When TiH1.95 (powder, approximate value, nonstoichiometric hydride of typical composition) is measured, the density is 3.76 g/cm³.

Researchers measured Tm2O3 (cubic) and found that its density is 8.77 g/cm³.

When Na5K2Ca(Al6Si6O24)(S5)(SH) (sulfhydrylbystrite, calculated from X-ray cell) is measured, the density is 2.368 g/cm³.

When CsZnTbSe3 (orthorhombic, X-ray density, 153 K) is measured, the density is 5.493 g/cm³.

When Li5GeN3 (cubic) is measured, the density is 2.98 g/cm³.

When YSi (Cmcm, Bf) is measured, the density is 4.5 g/cm³.

When LiI is measured, the density is 4.1 g/cm³.

When AgCN (R3m, trigonal) is measured, the density is 4.063 g/cm³.

Researchers measured CuZn7(OH)13(SiO(OH)3SO4) (bechererite, directly measured) and found that its density is 3.45 g/cm³.

Researchers measured Mg2Al4Si3O10(OH)8 (sudoite, calculated from X-ray cell) and found that its density is 2.65 g/cm³.

Researchers measured Re (298 K) and found that its density is 20.8 g/cm³.

When Ca3Si2O4(OH)6 (afwillite) is measured, the density is 2.62 g/cm³.

When Ca3Al2(OH)12 (cubic C3AH6) is measured, the density is 2.52 g/cm³.

Researchers measured Po (α, 293 K) and found that its density is 9.32 g/cm³.

Researchers measured Ta6S (C2/c) and found that its density is 15.18 g/cm³.

When Li4(OH)3Br (solid close to the peritectic temperature of 289 C) is measured, the density is 1.85 g/cm³.

Researchers measured Y (hcp, 298 K) and found that its density is 4.478 g/cm³.

When USi3 is measured, the density is 8.12 g/cm³.

Researchers measured TlAl(SO4)2(H2O)12 (293 K) and found that its density is 2.306 g/cm³.

When SiO2 (Fd-3m, high cristobalite (cubic)) is measured, the density is 2.2 g/cm³.

When Sb2O3 (powder, pigment, given as specific gravity) is measured, the density is 5.75 g/cm³.

When GdAlO3 (perovskite, theoretical full density) is measured, the density is 7.4 g/cm³.

When PbFe3(AsO4)(SO4)(OH)6 (beudantite, trigonal, directly measured) is measured, the density is 4.48 g/cm³.

Researchers measured Th (initial density of shock-test samples) and found that its density is 11.68 g/cm³.